Experimental results

K0.49Na0.5Bi0.01Nb0.98Ti0.02O3 (ceramic, KNN with 2% BNT, morphotropic composition) was studied experimentally, and its ferroelectric Curie temperature equals 395 °C.

As measured, BaTiO3 (ceramic, n-type semiconducting PTC ceramic) is found to have a ferroelectric Curie temperature of 120 °C.

BaTi0.9Zr0.1O3 (ceramic, permittivity maximum, diffuse transition) was studied experimentally, and its ferroelectric Curie temperature equals 90 °C.

Bi0.5Na0.5TiO3 (film, perovskite, permittivity maximum at 100 kHz) was studied experimentally, and its ferroelectric Curie temperature equals 362 °C.

As measured, BaTiO3 (cubic to tetragonal P4mm transition) is found to have a ferroelectric Curie temperature of 120 °C.

Pb0.55Sr0.45Nb2O6 (ceramic) was studied experimentally, and its ferroelectric Curie temperature equals 250 °C.

PbTa2O6 (orthorhombic, tungsten bronze related) was studied experimentally, and its ferroelectric Curie temperature equals 260 °C.

BaTiO3 (ceramic, approximate value) was studied experimentally, and its ferroelectric Curie temperature equals 116 °C.